Measured properties

| composition | unit cell, experimental |
|---|---|
| Y2Co14B (P42/mnm, tetragonal, 298 K) | c = 11.711 Å |
| K5Fe2Te5 (Pa-3, cubic) | a = 17.09 Å |
| BaMnFeF7 (high-pressure polymorph, BaMnGaF7 type) | a = 13.809 Å, b = 5.337 Å, c = 14.754 Å |
| Nd4(GeS4)3 (trigonal) | a = 19.25 Å, c = 7.949 Å |